Measured properties

- NaI (Fm-3m, NaCl structure, for Na-I, 298 K): bond length (experimental) 3.2364 Å
- Sr6Sb4Mn3O14(OH)10 (I-43d, powder, garnet-type (hydrogarnet-like), cubic, MnO4 tetrahedron, for Mn-O): bond length (experimental) 2.17 Å